Reported measurements

Zn (mean over 0-100 C, 273 to 373 K) | measured | thermal conductivity 119.1 W/(m K)
TiO2 (polycrystal, sample density 4.175 g/cm3, 1200 K) | measured | thermal conductivity 3.28 W/(m K)
Ti2AlN (lattice part, total minus Wiedemann-Franz electronic part; sample with RRR 8.5, 298 K) | measured | thermal conductivity 31 W/(m K)
PbSe (Fm-3m, rock salt, lattice part, 298 K) | measured | thermal conductivity 2.64 W/(m K)
Cr2S3 (trigonal, 700 K) | measured | thermal conductivity 1.73 W/(m K)
Zr (473 K) | measured | thermal conductivity 23.7 W/(m K)
LiAlSi4O10 (petalite, 298 K) | measured | thermal conductivity 3.58 W/(m K)
SiC (α (6H), along a, 300 K) | measured | thermal conductivity 450 W/(m K)